Reported measurements

formula & method & thermal conductivity [W/(m K)] \\
\hline
ZrO2 (1000 K) & experiment & 2.2 \\
H2O (ice, 253 K) & experiment & 2.44 \\
C (graphite, pyrolytic, in the basal plane, 800 K) & experiment & 680 \\
Zn (pure, redistilled, cast, 173 K) & experiment & 114 \\
SnO2 (ceramic, approximate typical value, dense, fine-grained, 298 K) & experiment & 35 \\
Tb (total, at twice the Debye temperature) & experiment & 12 \\
Ag (very pure, 293 K) & experiment & 418 \\
C (Fd-3m, diamond, high purity, favourable orientation, highest value) & experiment & 2100 \\
AlN (ceramic) & experiment & 250 \\
SiO2 (amorphous, typical value, solid phase) & experiment & 1.4 \\
AlN (ceramic, microwave sintered 2000 °C, 3 wt% Y2O3 sintering aid, not fully dense) & experiment & 131 \\
Cu (polycrystal, tough-pitch copper, 99.92% Cu with 0.03% O, 293 K) & experiment & 391 \\